Reported measurements

Gd3Ga5O12 (garnet, Nd-doped) by measurement -> linear thermal expansion coefficient 8 10⁻⁶/K
TaC (293 to 1373 K) by measurement -> linear thermal expansion coefficient 6.29 10⁻⁶/K
Mg2Al4Si5O18 (298 to 1073 K) by measurement -> linear thermal expansion coefficient 1.4 10⁻⁶/K
Au (100 K) by measurement -> linear thermal expansion coefficient 11.5 10⁻⁶/K
Mo (mean coefficient, 2222 K) by measurement -> linear thermal expansion coefficient 7.2 10⁻⁶/K
Rh (Fm-3m, fcc, 293 to 373 K) by measurement -> linear thermal expansion coefficient 8.3 10⁻⁶/K
MgSiO3 (enstatite, 293 to 673 K) by measurement -> linear thermal expansion coefficient 9 10⁻⁶/K
Fe (293 K) by measurement -> linear thermal expansion coefficient 11.65 10⁻⁶/K